compound, source, unit cell
"H2O (P63/mmc, hexagonal ice)", measured, "a = 4.519 Å, c = 7.362 Å"